Laboratory data

compound & method & bond length [Å] \\
\hline
BeF2 (for Be-F) & experiment & 1.54 \\
CrO3 (unshared (terminal) oxygen, for Cr-O) & experiment & 1.597 \\
Sm (rhombohedral-h.c.p., below 917 C, for Sm-Sm, 298 K) & experiment & 3.59 \\
KMnF3 (Pnma, orthorhombic, distorted perovskite, Mn-F(2) in distorted octahedron, for Mn-F, 65 K) & experiment & 2.12 \\
Li3N (P6/mmm, for Li-Li) & experiment & 2.116 \\
Te4O9 (R-3, shortest Te(IV)-O, equatorial, for Te-O) & experiment & 1.88 \\
Al2S3 (defect ZnS type, for Al-S) & experiment & 2.233 \\
Rh2O3 (corundum type, for Rh-O) & experiment & 2.01 \\
U2N2Se (P-3m1, Ce2O2S type, mean of 4 bonds, for U-N) & experiment & 2.26 \\
YBC (orthorhombic, for Y-C) & experiment & 2.55 \\
BaN2 (within the N2 2- ion, for N-N) & experiment & 1.22 \\
CePt4Ge12 (Im-3, filled skutterudite, for Pt-Ge) & experiment & 2.48 \\
Sc7Cl12B (R-3, for Sc-B) & experiment & 2.324 \\
V2O3 (C2/c, monoclinic, V pair across shared octahedral face, antiferromagnetic insulating phase, for V-V, 125 K) & experiment & 2.75 \\
SbI3 (three short bonds, for Sb-I) & experiment & 2.87 \\
HgI2 (for Hg-I) & experiment & 2.78 \\
(NH4)2SO4 (paraelectric, N(2)-H(5), for N-H, 298 K) & experiment & 0.94 \\
Cu2ZrF8(H2O)12 (C2/c, monoclinic, mean of ZrF8 antiprism, for Zr-F) & experiment & 2.08 \\
ThCr2Si2 (I4/mmm, ThCr2Si2 type, for Si-Si) & experiment & 2.66 \\
Na2Al2Si3O10(H2O)2 (natrolite, mean, 6-coordinated Na, for Na-O) & experiment & 2.445 \\
PbGd3Nb6Cl15O6 (shortest Gd-Cl, for Gd-Cl) & experiment & 2.721 \\
AlF3 (for Al-F) & experiment & 1.8 \\
Tl5Ti8Nb18Cl53O12 (mean, apical (outer) Cl ligand, for Nb-Cl) & experiment & 2.592 \\
K2SnCl6 (for Sn-Cl) & experiment & 2.404 \\